Experiment gives Gd(BrO3)3(H2O)9 (at 589 nm, hexagonal, in the basal plane) a refractive index of 1.605. Experiments find that Al2Si2O5(OH)4 (at 589 nm, kaolinite) has a refractive index of 1.56. Experiment gives Ca5(PO4)3Cl (P21/c, at 589 nm, chlorapatite, monoclinic, middle principal value) a refractive index of 1.667. Experiments find that P2O5 (greatest principal value) has a refractive index of 1.624. Experiment gives NaCaAlF6(H2O) (C2/c, at 589 nm, pachnolite, greatest principal value) a refractive index of 1.42. Experiment gives NaCa3(UO2)(CO3)3(SO4)F(H2O)10 (Cmmm, at 589 nm, schröckingerite, natural, Argentina, least principal value) a refractive index of 1.492. Experiments find that HgS (at 589 nm, in the basal plane) has a refractive index of 2.941. Experiments find that Mn13SbSi2O24 (P31m, at 589 nm, långbanite, in the basal plane) has a refractive index of 2.36. Experiment gives Cu (at 365 nm, bulk copper) a refractive index of 1.0719. Experiments find that Na6Mg2(CO3)4SO4 (at 589 nm) has a refractive index of 1.51. Experiment gives BaSO4 (Pnma, at 687 nm, baryte, greatest principal value, 291 K) a refractive index of 1.6446. Experiment gives Cu2(OH)3Cl (R-3m, at 589 nm, paratacamite, along c) a refractive index of 1.848. Experiments find that SrCO3 (at 589 nm, greatest principal value) has a refractive index of 1.668. Experiments find that Mg1.6Fe0.4SiO4 (at 589 nm, olivine, middle principal value) has a refractive index of 1.69. Experiment gives ZrO2 a refractive index of 2.1. Experiment gives Al2SiO4F2 (at 589 nm, topaz, sherry-coloured, Thomas Range, greatest principal value) a refractive index of 1.617. Experiments find that Ca4Al2O7(H2O)13 (at 589 nm, C4AH13, in the basal plane) has a refractive index of 1.539. Experiments find that SiO2 (amorphous, film, typical passivation layer) has a refractive index of 1.455. Experiment gives KCo(NH3)2(NO2)4 (at 589 nm, orthorhombic, greatest principal value) a refractive index of 1.76. Experiments find that PbCl2 (film, mean over transparent range 0.3-14 um) has a refractive index of 1.9. Experiment gives MgAl2O4 (Fd-3m, at 589 nm, spinel, natural gem crystal) a refractive index of 1.715. Experiment gives Zn4Si2O7(OH)2(H2O) (at 589 nm, hemimorphite, yellow light, least principal value) a refractive index of 1.6136. Experiments find that CaMgSi2O6 (at 589 nm, diopside, natural mineral, representative value, greatest principal value) has a refractive index of 1.702. Experiments find that Sr0.75Ba0.25Nb2O6 (at 633 nm, tetragonal 4mm, along c) has a refractive index of 2.2987.